The accepted value for the band gap of HfNCl is about 3.5 eV. YMo6S8 is a metallic conductor, and has no band gap.